Reported measurements

## ZnO (film, chemical bath deposited, annealed at 400 °C, UV-Vis spectroscopy)
Experimental results
optical gap: 3.23 eV

## GaAs (direct, optical absorption edge, 300 K)
Experimental results
optical gap: 1.43 eV

## SmTe (Fm-3m, NaCl structure, approximate)
Experimental results
optical gap: 0.6 eV

## WO3 (commercial bulk material)
Experimental results
optical gap: 2.63 eV

## Cr2O3
Experimental results
optical gap: 3.5 eV

## SnO2 (natural crystal, optical transmission, 298 K)
Experimental results
optical gap: 3.54 eV

## NiO (film, direct, nanocrystalline, annealed at 400 C, Tauc plot, 298 K)
Experimental results
optical gap: 3.86 eV

## B (R-3m, beta-rhombohedral, from maximum slope, impure sample, photoconductivity edge, along [101])
Experimental results
optical gap: 1.41 eV

## Zn0.95Ni0.05O (film, nominal 5% Ni doping, Tauc plot)
Experimental results
optical gap: 3.23 eV

## Ag2Cu2O3 (film, direct, nanocrystalline single-phase sputtered film, Tauc plot)
Experimental results
optical gap: 1.92 eV

## CaF2
Experimental results
optical gap: 12.1 eV

## BiOCl (powder, tetragonal, direct, hydrothermal octagonal micron-size plates exposing (010), UV-vis diffuse reflectance)
Experimental results
optical gap: 3.32 eV